{"formula": "AgCl (square of refractive index, labelled sodium D line)", "source": "measured", "electronic permittivity": 4.25}
{"formula": "LiBr", "source": "measured", "electronic permittivity": 3.17}